Measured properties

| formula | band gap [eV], experimental |
|---|---|
| ZnS (cubic (-43m)) | 3.68 |
| S (300 K) | 2.6 |
| CuInSe2 | 1.05 |
| Bi2MoO6 (approximate value) | 2.7 |
| Ga0.33In0.67As0.70P0.30 | 0.92 |
| CdTe (film, solar cell absorber layer) | 1.4 |
| Si (Fd-3m, diamond structure) | 1.1 |
| TiO2 (anatase, approximate value) | 3.2 |
| AlN (P63mc, wurtzite, direct, 298 K) | 6.13 |
| ZnO (hexagonal, direct, 4 K) | 3.3 |
| Ga2O3 (C2/m, β, approximate) | 4.9 |
| Rb3Bi2Br9 (Pnma, orthorhombic) | 2.62 |
| CdSe (wurtzite, direct, 300 K) | 1.75 |
| Si (undoped, approximate, 298 K) | 1.12 |
| PbTe (Fm-3m, NaCl type, direct, low temperature) | 0.19 |
| HfO2 (film, approximate) | 5.65 |
| CsInSn2S6 (trigonal) | 2.47 |
| Cu2O (direct, optical absorption, 77 K) | 2.17 |
| Si (intrinsic, 300 K) | 1.11 |
| (Ga2Se3)5(Nd2Se3) (solid solution 5Ga2Se3-Me2Se3) | 2.5 |
| SiC (α (wurtzite), indirect) | 3.3 |
| CdSiAs2 (1.7 K) | 1.64 |
| Ag3AsS3 (proustite, approximate) | 2.0 |
| PbSe (77 K) | 0.17 |
| As2Te3 | 1.1 |
| PbTe (Fm-3m, rock-salt, direct, at L point, 0 K) | 0.19 |
| La2O3 | 6.0 |
| GaAs0.8935N0.0065Sb0.1 (film, direct, E0 transition, spectroscopic ellipsometry) | 1.22 |
| Y3Al5O12 (Ia-3d, garnet) | 6.6 |
| CuInSe2 (I-42d, film, chalcopyrite, direct, In-rich polycrystalline film) | 1.02 |
| CuInSe2 (band-to-band emission peak, p-type, photoluminescence) | 1.03 |
| Cd3P2 (bulk) | 0.5 |